Laboratory data

In the laboratory, ZnSe (polycrystal, 298 K) shows a Young's modulus of 75 GPa.